Reported measurements

Measurements on NdGaO3 (orthorhombic perovskite) yield a static permittivity of 22.
By experiment, one obtains for SnSe2 (along c) a static permittivity of 10.
Measurements on Ba3Sr2Ta4O15 (ceramic, at microwave frequencies) yield a static permittivity of 34.
By experiment, one obtains for Pb0.92La0.08(Zr0.9Ti0.1)0.98O3 (ceramic) a static permittivity of 303.
By experiment, one obtains for SrTiO3 (at 1 kHz, 78 K) a static permittivity of 2080.
By experiment, one obtains for PbCd0.25Mn0.25Ta0.5O3 (ceramic, pyrochlore type, pseudocubic, at 200 kHz, 773 K) a static permittivity of 200.
By experiment, one obtains for Ca2YbTaO6 (ceramic, microwave frequency) a static permittivity of 26.
Measurements on (K0.49Na0.51)0.98Li0.02(Nb0.77Ta0.18Sb0.05)O3 (ceramic, BaZrO3-modified, along poling axis, constant stress) yield a static permittivity of 1210.